Experimental results

When MnAl2Si2O6(OH)4 (carpholite) is measured, the density is 2.9 g/cm³. Researchers measured Co (α, hcp, 293 K) and found that its density is 8.9 g/cm³. When Sr0.998La0.002F2.002 (Fm-3m, fluorite, directly measured, not X-ray density) is measured, the density is 4.27 g/cm³. Researchers measured CaCO3 (R-3c, calcite, 293 K) and found that its density is 2.67 g/cm³. When Na5B(SO4)4 (Pca21, calculated from X-ray cell) is measured, the density is 2.498 g/cm³. When Os (P63/mmc, hcp, 293 K) is measured, the density is 22.51 g/cm³. When Al2O3 (R-3c, corundum, coloured natural stone) is measured, the density is 4 g/cm³. Researchers measured BaS (293 K) and found that its density is 4.3 g/cm³. When MgAl2O4 (Fd-3m, spinel, printed as specific gravity) is measured, the density is 3.6 g/cm³. Researchers measured Hf (polycrystal, hcp, annealed iodide-process metal) and found that its density is 13.09 g/cm³. When S (P21/c, monoclinic, X-ray density, 376 K) is measured, the density is 1.944 g/cm³. Researchers measured CaCO3(H2O)6 (C2/c, ikaite, directly measured) and found that its density is 1.82 g/cm³. When Y3Al5O12 (0.9% Nd-doped) is measured, the density is 4.55 g/cm³. When Na9.36Si136 (Fd-3m, powder, type II clathrate, directly measured density) is measured, the density is 2.102 g/cm³. Researchers measured Al2TiO5 (theoretical full density) and found that its density is 3.68 g/cm³. Researchers measured In2O3 (bulk) and found that its density is 7.12 g/cm³. When ZnCO3 (smithsonite) is measured, the density is 4.2 g/cm³. When Mg2(CO3)(HBO3)(H2O)5 (P2/m, canavesite, measured specific gravity) is measured, the density is 1.8 g/cm³. Researchers measured Si1.8Al4.2O4.2N3.8 (ceramic, β-Sialon) and found that its density is 3.05 g/cm³. Researchers measured LiH (Fm-3m, rock-salt) and found that its density is 0.772 g/cm³. When CrS (monoclinic, theoretical density) is measured, the density is 4.09 g/cm³. Researchers measured Fe2P and found that its density is 6.85 g/cm³. When CsZnGdTe3 (orthorhombic, calculated from X-ray cell, 153 K) is measured, the density is 5.679 g/cm³. Researchers measured NdBr3 (orthorhombic, 298 K) and found that its density is 5.3 g/cm³.